Laboratory data

Measurements on Mg0.88Fe0.12SiO3 (perovskite) yield a density of 4.26 g/cm³.